Measured properties

composition	reflectance (measured) [%]
Cu3AsS4 (at 624 nm, luzonite, natural mineral, As partly replaced by Sb, along c)	30.4